Reported measurements

| composition | elastic constant C13 [GPa], experimental |
|---|---|
| (NH4)2BeF4 (220 K) | 16.6 |
| GaPO4 (low-temperature form, point group 32, 298 K) | 24.87 |
| Er (P63/mmc, hcp, adiabatic, 298 K) | 22.7 |
| Zn (hcp) | 50 |
| Ca10(PO4)6F2 (fluorapatite, 298 K) | 56 |
| TiO2 (P42/mnm, rutile) | 147 |
| Mg0.84Fe0.16SiO3 (orthorhombic (bronzite)) | 57.3 |
| SiC (hexagonal (4H, 6H), one value given for both 4H and 6H) | 56 |